Measured properties

[experimental] P4S10 (P-1): heat of fusion = 41.1 kJ/mol
[experimental] Xe (cubic closest-packed): heat of fusion = 2.3 kJ/mol